Experimental results

Experiments find that Rb6HgSe4 (hexagonal) has a density of 4.192 g/cm³. Experiments find that Cd(VO2)4(SeO3)3(H2O) (triclinic, X-ray density, 173 K) has a density of 3.943 g/cm³. Experiments find that Na2B4O7(H2O)10 (C2/c, borax, 293 K) has a density of 1.715 g/cm³. Experiment gives H2O (ice) a density of 0.93 g/cm³. Experiments find that FeO (wüstite) has a density of 5.7 g/cm³. Experiments find that NH4Br (CsCl type, 293 K) has a density of 2.4 g/cm³. Experiments find that Pd8Sb2.5As0.5 (mertieite-II, calculated from X-ray cell) has a density of 11.2 g/cm³. Experiment gives ThSe2 a density of 8.5 g/cm³.